NiNb2O6 is characterized by a bandgap of 2.2 eV. Pt0.5Ni0.5 has no bandgap: it is a metal.